Table 3. Gap of some solids
Material	E_g (eV)
OsP4	0.4
NdOs4As12	0